Measured properties

According to lab measurements, SiC (R3m, 15R, n-type, 1E18-1E19 cm-3, transverse, 300 K) has an electron mass of 0.28 m_e.